Values from experiment

[experimental] CrN (film, typical hard coating on cutting tools, ±400): Vickers hardness = 2300 kgf/mm²
[experimental] Cr3C2: Vickers hardness = 2163 kgf/mm²
[experimental] Al2O3: Vickers hardness = 2100 kgf/mm²
[experimental] SiC (ceramic, α, pressureless-sintered dense commercial ceramic): Vickers hardness = 2400 kgf/mm²
[experimental] Cu (unstrained surface): Vickers hardness = 43.3 kgf/mm²
[experimental] Ag4SeS (P212121, aguilarite, 25 g load): Vickers hardness = 23 kgf/mm²
[experimental] Pd0.472Cu0.528: Vickers hardness = 100 kgf/mm²
[experimental] VB2 (hexagonal): Vickers hardness = 2150 kgf/mm²
[experimental] TiN (film, approximate typical value, PVD coating): Vickers hardness = 2000 kgf/mm²
[experimental] Ti (polycrystal, 4N purity, 80 ppm O, 500 g load): Vickers hardness = 84 kgf/mm²
[experimental] ZnO (zincite, natural mineral, 100 g load, perpendicular to cleavage): Vickers hardness = 154 kgf/mm²
[experimental] Si3N4 (ceramic, HV1, mean value, hot-pressed): Vickers hardness = 1600 kgf/mm²
[experimental] TiC (Fm-3m, NaCl type): Vickers hardness = 2988 kgf/mm²
[experimental] ZrO2 (fused zirconia): Vickers hardness = 1500 kgf/mm²
[experimental] TiB2 (microhardness): Vickers hardness = 3500 kgf/mm²
[experimental] Co0.7Pt0.3 (film, electrodeposited, under 6 um thick): Vickers hardness = 700 kgf/mm²